{"formula": "LiN(SO2F)2", "source": "measured", "melting point [°C]": 145}
{"formula": "CaB6", "source": "measured", "melting point [°C]": 2240}
{"formula": "TiC (face-centred cubic)", "source": "measured", "melting point [°C]": 3200}
{"formula": "As2Te3 (congruent)", "source": "measured", "melting point [°C]": 381}
{"formula": "LiF (7Li isotope)", "source": "measured", "melting point [°C]": 848}
{"formula": "GdCl3", "source": "measured", "melting point [°C]": 609}
{"formula": "H2S2", "source": "measured", "melting point [°C]": -90}
{"formula": "Sr2B2O5", "source": "measured", "melting point [°C]": 1130}
{"formula": "Pt0.779Rh0.221 (solidus)", "source": "measured", "melting point [°C]": 1860}
{"formula": "Na2SiO3(H2O)6 (β)", "source": "measured", "melting point [°C]": 63}
{"formula": "Na3Al2(PO4)3 (reported as congruent)", "source": "measured", "melting point [°C]": 760}
{"formula": "IrF6", "source": "measured", "melting point [°C]": 44}
{"formula": "LaB6 (cubic, CsCl type)", "source": "measured", "melting point [°C]": 2720}
{"formula": "Ca3Al2O6 (decomposes)", "source": "measured", "melting point [°C]": 1540}
{"formula": "Al(NO3)3(H2O)9", "source": "measured", "melting point [°C]": 74}
{"formula": "Cs2S5", "source": "measured", "melting point [°C]": 210}
{"formula": "KCdCl3", "source": "measured", "melting point [°C]": 427}
{"formula": "SiHCl3", "source": "measured", "melting point [°C]": -127}
{"formula": "U0.61Pu0.174Mo0.216 (γ-U, bcc, U-20Pu-10Mo by weight, γ above 525 C)", "source": "measured", "melting point [°C]": 920}
{"formula": "RuO4 (yellow)", "source": "measured", "melting point [°C]": 25}
{"formula": "B6H10 (Cmc21)", "source": "measured", "melting point [°C]": -65}
{"formula": "Sn (β (white tin), body-centred tetragonal)", "source": "measured", "melting point [°C]": 232}
{"formula": "TiO2 (P42/mnm, rutile)", "source": "measured", "melting point [°C]": 1910}
{"formula": "AuMnSb (F-43m, AgAsMg type, congruent or incongruent not established)", "source": "measured", "melting point [°C]": 525}